Values from experiment

formula, source, hole mobility [cm²/(V s)]
"SiC (F-43m, 3C, 300 K)", lab-measured, 30